Values from experiment

Measurements on W (derived from tabulated single-crystal compliances, along [100]) yield a Young's modulus of 389 GPa. By experiment, one obtains for Ti3GeC2 (P63/mmc) a Young's modulus of 340 GPa. Measurements on B4C (ceramic) yield a Young's modulus of 462 GPa. Measurements on Cu (oxygen-free copper, 99.92% min) yield a Young's modulus of 117 GPa. Measurements on H2O (ice) yield a Young's modulus of 9.61 GPa. By experiment, one obtains for ZrB2 (ceramic, 298 K) a Young's modulus of 500 GPa. By experiment, one obtains for SiO2 (amorphous, film, LPCVD, 1-3 um thick) a Young's modulus of 61 GPa. Measurements on Al (commercially pure, approximate) yield a Young's modulus of 68.9 GPa. Measurements on Mo2B5 (hexagonal) yield a Young's modulus of 670 GPa. Measurements on Be (polycrystal, hot isostatic pressed, grade I-70H) yield a Young's modulus of 303 GPa. By experiment, one obtains for B4C (reinforcing fibre) a Young's modulus of 483 GPa. By experiment, one obtains for Si (300 nm thick cantilever) a Young's modulus of 169 GPa.